Laboratory data

[lab-measured] PtFe3N (cubic metallic perovskite): magnetic order = ferromagnetic
[lab-measured] YCrO3 (Pnma): magnetic order = antiferromagnetic
[lab-measured] SrMnO3 (Pm-3m, cubic): magnetic order = antiferromagnetic
[lab-measured] NdPbCoSbO6 (P21/c, polycrystal, double perovskite): magnetic order = antiferromagnetic
[lab-measured] Fe3Ge (cubic): magnetic order = ferromagnetic
[lab-measured] MnSb2O6 (P321, stable trigonal P321): magnetic order = antiferromagnetic
[lab-measured] Co2VSn: magnetic order = ferromagnetic
[lab-measured] UPt3 (weak-moment, coexists with superconductivity): magnetic order = antiferromagnetic
[lab-measured] UBeGe (P63/mmc, ZrBeSi type): magnetic order = ferromagnetic
[lab-measured] La0.79Ca0.21MnO3 (ceramic): magnetic order = ferromagnetic
[lab-measured] Lu2Fe15Mn2 (P63/mmc, Th2Ni17 type): magnetic order = ferromagnetic
[lab-measured] U2N2P (hexagonal): magnetic order = antiferromagnetic
[lab-measured] K4(AlSiO4)3 (sodalite): magnetic order = antiferromagnetic
[lab-measured] Ga0.967Mn0.033As (film): magnetic order = ferromagnetic
[lab-measured] Y6Fe23 (crystalline compound, not amorphous): magnetic order = ferromagnetic
[lab-measured] CuCl2(H2O)2: magnetic order = antiferromagnetic
[lab-measured] Pt0.9785Co0.0215 (polycrystal): magnetic order = ferromagnetic
[lab-measured] Fe0.50Mn0.45Al0.05 (Fm-3m, powder, fcc, disordered alloy): magnetic order = antiferromagnetic
[lab-measured] Gd1.2Mo6S8 (rhombohedral): magnetic order = antiferromagnetic
[lab-measured] Mn3RhN (perovskite): magnetic order = antiferromagnetic
[lab-measured] Ni0.92Cr0.08 (polycrystal): magnetic order = ferromagnetic
[lab-measured] Er (ferromagnetic spiral below 20 K): magnetic order = ferromagnetic
[lab-measured] LuCrO3 (Pnma): magnetic order = antiferromagnetic
[lab-measured] Gd26Fe65Co9: magnetic order = ferrimagnetic
[lab-measured] Ca2AlMnO5 (Ima2, brownmillerite, C-type): magnetic order = antiferromagnetic
[lab-measured] Fe2O3 (α (hematite), canted spins, weak net moment): magnetic order = antiferromagnetic
[lab-measured] Y2Co7B3: magnetic order = ferromagnetic
[lab-measured] Fe (Fm-3m, γ (fcc), small-volume state, lattice constant below 0.364 nm): magnetic order = antiferromagnetic
[lab-measured] CeSi1.75: magnetic order = ferromagnetic
[lab-measured] Dy (hexagonal, helical between 85 and 179 K): magnetic order = ferromagnetic
[lab-measured] Eu (0 K): magnetic order = antiferromagnetic
[lab-measured] SmFe4Sb12 (polycrystal, filled skutterudite): magnetic order = ferromagnetic